Laboratory data

| compound | linear thermal expansion coefficient [10⁻⁶/K], experimental |
|---|---|
| Ba8In16Ge30 (powder, clathrate type I, 105 to 300 K) | 13.2 |
| Rh (273 to 323 K) | 9 |
| Al (polycrystal, 99.0% purity, annealed, 298 to 573 K) | 25.6 |
| BaNdCo1.6Fe0.4O6 (double perovskite, oxygen-deficient (O6-delta), high-temperature range, may include chemical expansion, 623 to 1273 K) | 21.9 |
| Zn (P63/mmc, hcp, 200 K) | 28.4 |
| UN (Fm-3m, rock-salt, 298 to 1273 K) | 8.61 |
| Y3Fe4.3Al0.7O12 (polycrystal, 298 K) | 8.1 |
| Mg (along c, 100 K) | 16.1 |